Measured properties

composition	Young's modulus (lab-measured) [GPa]
SiC (ceramic, α, injection molded sintered, secant modulus, not corrected for porosity, 298 K)	385
Cu (approximate)	123